Experimental results

When Ag (enthalpy of atomization at 298.15 K, 298 K) is measured, the cohesive energy is 68 kcal/mol.

When K (heat of sublimation at 25 C, 298 K) is measured, the cohesive energy is 22 kcal/mol.

Researchers measured Se (enthalpy of formation of gaseous atoms at 298 K, 298 K) and found that its cohesive energy is 54 kcal/mol.

Researchers measured Sn (298 K) and found that its cohesive energy is 70 kcal/mol.